composition	heat capacity (experimental) [J/(mol K)]
Li (293 K)	23.5
FeCr2O4 (298 K)	133.8
Sn (white β-tin, 293 K)	26.2
Ge (Fd-3m, diamond cubic, 300 K)	23.3
Mn (I-43m, A12, 298 K)	26.32
VO0.86 (298 K)	35.67
HgI2 (α, 298 K)	77.1
U3O8 (298.15 K)	237.9